formula & method & hole mobility [cm²/(V s)] \\
\hline
CdTe (cubic, melt-grown in Cd atmosphere) & experiment & 50 \\
BP (zincblende, drift, 300 K) & experiment & 500 \\
C (Fd-3m, diamond, approximate value, 300 K) & experiment & 2300 \\
Si (pure, lattice-scattering limited, approximate value, 300 K) & experiment & 500 \\